Values from experiment

MnCr2S3.5Se0.5 (Fd-3m, spinel) | measured | Curie temperature 68 K
Y2Ni17 | measured | Curie temperature 149 K
AlCMn3 | measured | Curie temperature 288 K
Co2VO4 (spinel) | measured | Curie temperature 160 K
Ni74Ga25Fe1 | measured | Curie temperature 85 K
Gd6Fe23 | measured | Curie temperature 655 K
EuS (Fm-3m, rock salt) | measured | Curie temperature 17 K
MnAs | measured | Curie temperature 318 K
Gd (P63/mmc, hcp) | measured | Curie temperature 293 K
CrS1.194 (polycrystal, NiAs type with ordered vacancies (Cr5S6), ferrimagnetic; antiferromagnetic below about 158 K) | measured | Curie temperature 305 K
CoV2O4 | measured | Curie temperature 145 K
Ni50Mn37(In0.2Sn0.8)13 (martensite, approximate, martensite phase) | measured | Curie temperature 185 K
FeCr2S4 | measured | Curie temperature 195 K
YFe2 | measured | Curie temperature 545 K
NdCo2B2 | measured | Curie temperature 27 K
Sm0.54Sr0.46MnO3 | measured | Curie temperature 133 K